Measured properties

By experiment, one obtains for AlN (absorption band edge) an optical gap of 6.2 eV.